Measured properties

As measured, Cu3(CO3)2(OH)2 (P21/c, at 589 nm, azurite, least principal value) is found to have a refractive index of 1.73.
PbMoO4 (in the basal plane) was studied experimentally, and its refractive index equals 2.39.
Co (at 1500 nm) was studied experimentally, and its refractive index equals 5.22.
As measured, AgCl (at 2000 nm, cubic, 298 K) is found to have a refractive index of 2.0062.
As measured, Ni(NO3)2(H2O)6 (at 589 nm, middle principal value) is found to have a refractive index of 1.555.
As measured, K2Ca4Al8(PO4)8(OH)10(H2O)9 (at 589 nm, englishite, greatest principal value) is found to have a refractive index of 1.572.
CdS (at 589.3 nm, in the basal plane) was studied experimentally, and its refractive index equals 2.5.
As measured, BeO (at 589 nm, before irradiation, greatest principal value) is found to have a refractive index of 1.733.
FeAl(PO4)(OH)2(H2O) (Aea2, at 589 nm, childrenite, middle principal value) was studied experimentally, and its refractive index equals 1.683.
SrMoO4 (n_infinity, electronic long-wavelength limit, along c) was studied experimentally, and its refractive index equals 1.869.
Ba0.25Sr0.75Nb2O6 (tungsten bronze, in the basal plane) was studied experimentally, and its refractive index equals 2.3117.
As measured, Rb2Co(SO4)2(H2O)6 (at 718 nm, greatest principal value) is found to have a refractive index of 1.4969.
As measured, Co(NH3)6Cl3 (at 589 nm, middle principal value) is found to have a refractive index of 1.706.
Be3Al2Si6O18 (at 589 nm, beryl, single value listed) was studied experimentally, and its refractive index equals 1.57.
ZnCO3 (at 589 nm, smithsonite, along c) was studied experimentally, and its refractive index equals 1.621.
Si3N4 (amorphous, film, 298 K) was studied experimentally, and its refractive index equals 2.08.